Laboratory data

According to lab measurements, Fe (fcc, for S, 1183 K) has a diffusion coefficient of 2.7e-10 cm²/s.

According to lab measurements, SiO2 (amorphous, vitreous silica, for Ni, 1273 K) has a diffusion coefficient of 1e-15 cm²/s.

According to lab measurements, SiC (effective, slow branch, for Be, 2573 K) has a diffusion coefficient of 1e-09 cm²/s.

According to lab measurements, Fe3Si (for Fe, 1373 K) has a diffusion coefficient of 7e-07 cm²/s.

In the laboratory, Mo (polycrystal, volume diffusion, large-grained, for W, 2103 K) shows a diffusion coefficient of 5.8e-12 cm²/s.

In the laboratory, Ge (fast component, for Te, 1073 K) shows a diffusion coefficient of 5e-07 cm²/s.

In the laboratory, Fe (Fm-3m, fcc, for C, 1273 K) shows a diffusion coefficient of 3.2e-07 cm²/s.

According to lab measurements, GaAs (deuterium in heavily doped n-type, may be trap-limited, for D, 513 K) has a diffusion coefficient of 4e-12 cm²/s.

In the laboratory, La0.6Sr0.4Co0.8Fe0.2O3 (tracer diffusion, for O, 1173 K) shows a diffusion coefficient of 3e-07 cm²/s.

In the laboratory, Sn (for Cu, in the basal plane, 443 K) shows a diffusion coefficient of 3.04e-07 cm²/s.

According to lab measurements, Fe2O3 (α, for O, 1273 K) has a diffusion coefficient of 8e-14 cm²/s.

In the laboratory, FeO (self-diffusion, at 1.013e-10 hPa O2, for Fe, 1273 K) shows a diffusion coefficient of 1.7e-07 cm²/s.

According to lab measurements, PbSe (film, epitaxial film, atomic hydrogen, for H, 344 K) has a diffusion coefficient of 4.5e-13 cm²/s.

In the laboratory, Ni (approximate value, for H, 298 K) shows a diffusion coefficient of 2e-10 cm²/s.

According to lab measurements, PrBaCo2O5 (double perovskite, self-diffusion, oxygen excess O5+delta, for O, 873 K) has a diffusion coefficient of 6.4e-09 cm²/s.

In the laboratory, AgCl (for Na, 573 K) shows a diffusion coefficient of 2.1e-10 cm²/s.